compound, source, activation energy of diffusion [eV]
"Pd (α, tritium, for T, 290 to 323 K)", experimental, 0.276
Si (for P), experimental, 3.65
"NaCl (intrinsic region, 0.005% CdCl2 doped, for Na)", experimental, 1.8
"KCl (Tl+ diffusing in from vapour (vapour-solid interface), for Tl)", experimental, 1.08